{"formula": "PbS (p-type, 1e18 cm-3 excess S, for S, 773 to 1023 K)", "source": "measured", "activation energy of diffusion [eV]": 1.22}
{"formula": "Ge (for Sb, 873 to 1173 K)", "source": "measured", "activation energy of diffusion [eV]": 2.5}